Hf2Rh
Energy gap: 0 eV

hafnium(IV) nitride (Hf3N4)
Energy gap: 1.8 eV